Measured properties

formula, source, linear thermal expansion coefficient [10⁻⁶/K]
"SiO2 (crystalline SiO2, along c, 473 K)", measured, 10.4
"Al2O3 (along c, 773 K)", measured, 9.2
InSb (73 K), measured, 1.1
Nd (14 K), measured, 3
"ThSiO4 (β, monoclinic, along b, 873 K)", measured, 6.9
Au (298 K), measured, 14.43
"TiO2 (I41/amd, anatase, along c, 1173 K)", measured, 10.4
Pt (273 to 373 K), measured, 8.94
"Al3.92Cr0.50Si1.58O9.79 (mullite, about 10 wt% Cr2O3, along a, 573 to 1273 K)", measured, 3.1
Si (rounded mean between ambient and growth temperature 900 K higher), measured, 4
"Ca (Fm-3m, fcc, 100 K)", measured, 16.6
"CePO4 (P21/c, monazite, 1573 K)", measured, 11